Experimental results

| compound | activation energy of ionic conduction [eV], experimental |
|---|---|
| Sr(NO3)2 (extrinsic) | 0.28 |
| (ZrO2)0.905(Y2O3)0.095 (film, cubic, below 650 C, textured film 60 nm to 2 um thick on MgO, in-plane, approximate average, for O) | 1.1 |
| Na1.25Al11O17.125 (P63/mmc, β-alumina, for Na, in the basal plane) | 0.16 |
| Li0.6(Li0.2Sn0.8S2) (monoclinic, for Li) | 0.17 |
| BaZr0.8Y0.2O3 (ceramic, cubic perovskite, total conductivity, wet N2 or Ar, 98.1% dense, 0.05 um grains, oxygen-deficient) | 0.59 |
| KH2PO4 (undoped, above 180 C, for H) | 0.8 |
| TlI (polycrystal, β, 363 to 436 K) | 0.41 |
| Zr0.85Ca0.15O1.85 (from fit of sigma (not sigma T) to exp(-E/kT), for O) | 1.26 |
| Ba2In2O5 (ceramic, disordered phase above the 880 C order-disorder transition, in air, approximate, for O) | 1 |
| ThO2 (p(O2) = 1e-10 atm, over 4500 ppm impurities, for O) | 1 |
| Rb0.50Bi0.50F2 (for F) | 0.37 |
| La9.8Si5.7Mg0.3O26.4 (apatite, for O) | 0.42 |